Values from experiment

- CuCl2 (298 K): formation enthalpy (measured) -220.1 kJ/mol
- Sb2S3 (Pnma, D5_8 type, 298 K): formation enthalpy (measured) -141.8 kJ/mol
- Cr7C3 (298 K): formation enthalpy (measured) -160.7 kJ/mol
- AlBr3 (298 K): formation enthalpy (measured) -511.8 kJ/mol
- FePO4(H2O)2 (strengite, 298 K): formation enthalpy (measured) -1845 kJ/mol
- InCl3 (298 K): formation enthalpy (measured) -537 kJ/mol
- Al2SiO3(OH)4 (imogolite, 298 K): formation enthalpy (measured) -3192 kJ/mol
- HBO2 (II, monoclinic, 298 K): formation enthalpy (measured) -797.5 kJ/mol